{"formula": "NiS (at 700 nm, millerite, R1 of anisotropic pair R1-R2, polarised)", "source": "lab-measured", "reflectance [%]": 61}